S is known to have a bandgap of 2.6 eV. RhAsS is known to have a bandgap of 1.2 eV.